Values from experiment

- Nb0.5Ti0.5 (annealed, aged at 200-400 C): Knoop hardness (measured) 320 kgf/mm²